Ni (atomization enthalpy at 0 K, 0 K) was studied experimentally, and its cohesive energy equals 428 kJ/mol.
Tm (atomisation enthalpy at 298.15 K, 298 K) was studied experimentally, and its cohesive energy equals 232.2 kJ/mol.
La (atomisation enthalpy) was studied experimentally, and its cohesive energy equals 431 kJ/mol.
As measured, Tl (standard enthalpy of atomization at 25 C, most stable form, 298 K) is found to have a cohesive energy of 181 kJ/mol.
Ir (atomisation enthalpy at 298 K, 298 K) was studied experimentally, and its cohesive energy equals 669 kJ/mol.
Tl was studied experimentally, and its cohesive energy equals 182 kJ/mol.
C (standard enthalpy of atomisation from the element's standard state, not 0 K energy) was studied experimentally, and its cohesive energy equals 716.7 kJ/mol.
As measured, Be (standard enthalpy of atomisation) is found to have a cohesive energy of 321 kJ/mol.
As measured, Ni (enthalpy of atomisation at 298 K, from standard state, 298 K) is found to have a cohesive energy of 430.1 kJ/mol.
Sm (enthalpy of sublimation) was studied experimentally, and its cohesive energy equals 206.7 kJ/mol.
As measured, Ar (fcc) is found to have a cohesive energy of 7.7 kJ/mol.
Cs (enthalpy of atomization from standard state, 298 K) was studied experimentally, and its cohesive energy equals 76 kJ/mol.
As measured, Na2O (atomization enthalpy from thermochemical formation enthalpies) is found to have a cohesive energy of 879.04 kJ/mol.
As measured, S (atomisation enthalpy from standard state) is found to have a cohesive energy of 276.98 kJ/mol.
Ni (standard enthalpy of atomization) was studied experimentally, and its cohesive energy equals 427 kJ/mol.
As measured, Pr (hexagonal, heat of sublimation, 298 K) is found to have a cohesive energy of 374.1 kJ/mol.
As measured, Er (atomisation enthalpy at 298 K from standard-state element, 298 K) is found to have a cohesive energy of 316.4 kJ/mol.
Mg (heat of sublimation) was studied experimentally, and its cohesive energy equals 147.7 kJ/mol.
As measured, Re (atomisation enthalpy at 298 K, from standard state, 298 K) is found to have a cohesive energy of 783 kJ/mol.
As measured, Nb (enthalpy of formation of monatomic gas at 298 K, 298 K) is found to have a cohesive energy of 722.6 kJ/mol.
Cu (standard enthalpy of atomization, 298 K) was studied experimentally, and its cohesive energy equals 338 kJ/mol.
As measured, PbCrO4 (standard enthalpy of atomisation at 298 K, 298 K) is found to have a cohesive energy of 2519.2 kJ/mol.
As measured, K (atomization enthalpy) is found to have a cohesive energy of 90 kJ/mol.
Te (sublimation enthalpy to atoms) was studied experimentally, and its cohesive energy equals 196.6 kJ/mol.